Values from experiment

According to lab measurements, Si (single acceptor, interstitial Ti, for Ti) has a defect level below the conduction band of 0.08 eV.

In the laboratory, ZnS (donor, on Zn site, for In) shows a defect level below the conduction band of 0.5 eV.